Researchers measured BaSnO3 (Pm-3m, ceramic, cubic perovskite) and found that its Poisson's ratio is 0.22.
Researchers measured Be (fiber) and found that its Poisson's ratio is 0.02.
When Ba6Y2Al4O15 (ceramic) is measured, the Poisson's ratio is 0.254.
Researchers measured SiC (ceramic, hot-pressed) and found that its Poisson's ratio is 0.16.
When C (diamond, along [100], 298 K) is measured, the Poisson's ratio is 0.1.
When MnO (polycrystal, 298 K) is measured, the Poisson's ratio is 0.31.
Researchers measured Pt0.826Rh0.174 (10 wt% Rh, 1073 K) and found that its Poisson's ratio is 0.379.
When ZnS (polycrystal, cubic, 293 K) is measured, the Poisson's ratio is 0.31.
When Mo (Hill average from single-crystal stiffnesses, 77 K) is measured, the Poisson's ratio is 0.298.
When ZrC (polycrystal, 298 K) is measured, the Poisson's ratio is 0.17.
Researchers measured Cu3Sn (ε, 298 K) and found that its Poisson's ratio is 0.299.
When Si3N4 (ceramic, hot-pressed) is measured, the Poisson's ratio is 0.275.
Researchers measured NaAlSiO4 (nepheline, natural mineral, Vishnevya Mts) and found that its Poisson's ratio is 0.24.
Researchers measured NaClO3 (cubic, Hill average of single-crystal constants, 298 K) and found that its Poisson's ratio is 0.277.
Researchers measured Sr (Fm-3m, fcc, 298 K) and found that its Poisson's ratio is 0.304.
When AlN (ceramic, hot-pressed, 99% dense, 298 K) is measured, the Poisson's ratio is 0.24.